formula, source, piezoelectric coefficient d31 [pC/N]
"BaTiO3 (effective, [111]-poled multidomain, 13.3 um domains, along [111], 298 K)", measured, -134.7
PbTiO3, measured, -27.5
"BaTiO3 (P4mm, tetragonal, [111]-poled engineered domains, 10 um domain size, along [111])", measured, -140.5
"BaTiO3 (ceramic, poled ceramic, typical)", measured, -60